Reported measurements

## WN (P-6m2, MoC type, hexagonal)
Measured results
unit cell: a = 2.899 Å, c = 2.832 Å

## ZnO (fully relaxed bulk)
Measured results
unit cell: c = 5.206 Å

## CaCl2 (C35)
Measured results
unit cell: a = 6.261 Å, b = 6.429 Å, c = 4.167 Å

## Ti0.928Ru0.072 (Im-3m, β (bcc))
Measured results
unit cell: a = 3.248 Å

## Na8S(H2O)4Al6Si6O24 (cancrinite type)
Measured results
unit cell: a = 12.669 Å, c = 5.187 Å

## RbMoF7 (cubic)
Measured results
unit cell: a = 10.25 Å

## Ba3Si4Ta6O26
Measured results
unit cell: a = 8.99 Å, c = 7.79 Å

## (Cr0.30Fe0.70)1.22Sb (P63/mmc, partially filled Ni2In type)
Measured results
unit cell: a = 4.156 Å, c = 5.272 Å

## SrPt4Ge12 (Im-3, filled skutterudite)
Measured results
unit cell: a = 8.66 Å

## Ru2Be17 (P6/mmm, hexagonal)
Measured results
unit cell: a = 4.203 Å, c = 10.9 Å

## PrRuO3 (orthorhombic perovskite, Pnma)
Measured results
unit cell: a = 5.834 Å, b = 7.748 Å, c = 5.379 Å

## Co4Al13
Measured results
unit cell: a = 15.18 Å, b = 8.12 Å, c = 12.34 Å

## CeVO3 (perovskite type)
Measured results
unit cell: a = 3.9 Å

## MnSeO4 (β, ZnSO4 type)
Measured results
unit cell: a = 4.96 Å

## CaTiO3 (Pm-3m, cubic perovskite, high-temperature phase, above 1634 K transition)
Measured results
unit cell: a = 3.897 Å

## CrCl3 (D0_4)
Measured results
unit cell: a = 5.99 Å, c = 17.38 Å

## NdBN2 (monoclinic)
Measured results
unit cell: a = 6.95 Å, b = 12.077 Å, c = 5.856 Å

## Ti3S4 (room-temperature form, similar to NiAs)
Measured results
unit cell: a = 3.43 Å

## PbS (cubic)
Measured results
unit cell: a = 5.94 Å

## TaO0.9 (film, γ, cubic, approximate composition, oxygen solid solution in Ta)
Measured results
unit cell: a = 4.44 Å

## IrGe1.5S1.5 (skutterudite, pseudocubic cell)
Measured results
unit cell: a = 8.297 Å

## La2Zr2O7 (298 K)
Measured results
unit cell: a = 10.793 Å

## Ta (Im-3m, bcc)
Measured results
unit cell: a = 3.32 Å

## KH2PO4
Measured results
unit cell: a = 7.439 Å

## Fe2(TeO3)3(H2O)2 (emmonsite)
Measured results
unit cell: a = 7.9 Å, b = 8 Å, c = 7.62 Å

## Sn2.53Mo15S19 (hexagonal)
Measured results
unit cell: a = 9.331 Å, c = 18.728 Å

## ErAuCu4 (F-43m, powder, AuBe5 type, annealed at 500 C, value read from a graph, 298 K)
Measured results
unit cell: a = 7.079 Å

## PrGaO3 (orthorhombic)
Measured results
unit cell: a = 5.458 Å, b = 5.49 Å, c = 7.733 Å

## In2Se3 (R-3m, tetradymite type, 523 K)
Measured results
unit cell: a = 4.05 Å

## LaSi2 (I41/amd, ThSi2 type, along c)
Measured results
unit cell: c = 13.75 Å

## In (tetragonal (A6))
Measured results
unit cell: a = 3.251 Å, c = 4.947 Å

## Sb2Te3 (R-3m, trigonal)
Measured results
unit cell: a = 4.252 Å